Task: give the experimental result for CaO (Fm-3m, rock salt, isothermal, from single-crystal elastic constants, 273 K).
Answer: bulk modulus 106.73 GPa